Measured properties

compound & method & activation energy of diffusion [eV] \\
\hline
Si (preferred fit, for Si) & experiment & 4.86 \\
NbH0.78 (β, bco metal lattice, for H, 225 to 300 K) & experiment & 0.22 \\
Pb (interstitial, for Au) & experiment & 0.4 \\
KCl (doped with 61 ppm Sr2+, for K, 799 to 948 K) & experiment & 0.79 \\
Cu (fcc, dilute limit, for H) & experiment & 0.4 \\
Si (for Sb) & experiment & 4.158 \\
Ge (for In) & experiment & 3.67 \\
InP (for P, 1173 to 1273 K) & experiment & 5.65 \\
PbS (with Ag2S added, for Ni, 473 to 773 K) & experiment & 0.957 \\
Nb (bcc, low-temperature region, below about room temperature, for H) & experiment & 0.068 \\
Ni0.747Al0.253 (Pm-3m, L1_2 (Cu3Au type), for Ni, 1193 to 1553 K) & experiment & 3.14 \\
ZrO2 (monoclinic, spheres, 700 Torr oxygen, for O) & experiment & 1.9644 \\
SiC (for Al) & experiment & 4.9 \\
Si (interstitial Fe+, intrinsic Si, for Fe, 303 to 673 K) & experiment & 0.69 \\
Au (fcc, for Au) & experiment & 1.83 \\
Ge (interstitial Cu, extrinsic p-type Ge, approximate, for Cu) & experiment & 0.33 \\
GaAs (F-43m, zincblende, scattered data, for Cr) & experiment & 3.4 \\
KCl (for Pb) & experiment & 0.908 \\
Ni (low-temperature regime, from jump frequencies in dilute Ni alloys, for T, 125 to 160 K) & experiment & 0.4 \\
CuI (α, for Cu) & experiment & 0.31 \\
UO2 (constant composition, stoichiometric, for O) & experiment & 2.8 \\
Si (amorphous, film, hydrogenated amorphous silicon (a-Si:H), undoped, for H, 573 to 723 K) & experiment & 1.53 \\
Cr2O3 (constant oxygen pressure, for O) & experiment & 4.4 \\
AlSb (F-43m, zincblende, for Zn) & experiment & 1.93 \\